Reported measurements

Nb3Ge (Pm-3n, A15, neutron scattering sample) by measurement -> superconducting temperature 20 K
MoTc3 by measurement -> superconducting temperature 16 K
SnTaS2 by measurement -> superconducting temperature 3 K
MgB2 (P6/mmm, AlB2 type, 10B isotope) by measurement -> superconducting temperature 40 K